By experiment, one obtains for Ga2O (298 K) a formation enthalpy of -82 kcal/mol. By experiment, one obtains for Fe0.95O (wüstite, 298 K) a formation enthalpy of -63.44 kcal/mol.